Reported measurements

composition	unit cell (measured)
LiCu3O3 (P4/mmm)	a = 2.81 Å, c = 8.889 Å
GeSnSb4Te8 (orthorhombic)	a = 4.92 Å, b = 9.43 Å, c = 18.05 Å